Measured properties

- BaTiO3 (ceramic, tetragonal perovskite, poled): piezoelectric coefficient d15 (experimental) 260 pC/N
- CaBi4Ti4O15 (bismuth layer (Aurivillius), Mn-modified, approximate, 298 K): piezoelectric coefficient d15 (experimental) 9 pC/N
- LiNbO3 (trigonal 3m, 298 K): piezoelectric coefficient d15 (experimental) 69 pC/N
- BaTiO3 (ceramic): piezoelectric coefficient d15 (experimental) 283 pC/N